Laboratory data

According to lab measurements, Cu2MnAl (Fm-3m, L21, 298 K) has a unit cell of a = 5.949 Å. In the laboratory, NaK2InSb2 shows a unit cell of a = 14.032 Å, b = 16.399 Å, c = 7.009 Å.